Laboratory data

formula, source, heat capacity [J/(mol K)]
"K2SO4 (Pnma, arcanite, 298.15 K)", experimental, 131
MoSi2 (298 K), experimental, 64
Th, experimental, 28
ErCl3 (298.15 K), experimental, 98
PbSe, experimental, 50
"Mo (Im-3m, bcc, 298.15 K)", experimental, 24
"Hf (hcp, 298 K)", experimental, 26
"Co (hexagonal, 293 K)", experimental, 25
"As (rhombohedral, 293 K)", experimental, 26
NaBr (298 K), experimental, 52
NiS (298.15 K), experimental, 47
U3As4 (298.15 K), experimental, 188
MgB2 (298 K), experimental, 48
Tb (298 K), experimental, 29
Re (298 K), experimental, 25
As (291 K), experimental, 26
As (273 K), experimental, 26
NaCl (273 to 373 K), experimental, 52
"As (R-3m, α-As, 298 K)", experimental, 25
"Al2Si4O10(OH)2 (pyrophyllite, 298 K)", experimental, 292
GaAs (cubic), experimental, 50
"Zn2SiO4 (R-3, willemite, 298 K)", experimental, 123
"Y3Al5O12 (ceramic, 298 K)", experimental, 358
NiCl2 (298 K), experimental, 72
Cu (rounded to one digit), experimental, 25
"CrCl3 (D0_4, 298 K)", experimental, 92
"BN (h-BN, 300 K)", experimental, 20
Ag2O (298.15 K), experimental, 66
"SnSe (polycrystal, 7.8e+18 carriers per cm³, n-type, 3% Sb-doped, sintered nanostructured, 300 K)", experimental, 50
"Rh (mean over 0-100 C, 273 to 373 K)", experimental, 25
NH4NO3 (IV), experimental, 142
V (293 K), experimental, 25